{"formula": "Si (purest material, drift, 300 K)", "source": "lab-measured", "electron mobility [cm²/(V s)]": 1500}
{"formula": "ZnO (P63mc, 6e+16 carriers per cm³, wurtzite, n-type, unintentionally doped, 298 K)", "source": "lab-measured", "electron mobility [cm²/(V s)]": 205}